Reported measurements

composition, source, solid solubility [per cm³]
"Ge (maximum, for Bi)", experimental, 6e+16
"Si (maximum, for Sn, 1473 K)", experimental, 5e+19